- Mg2Sn (Fm-3m, antifluorite, 300 K): electron mobility (experimental) 320 cm²/(V s)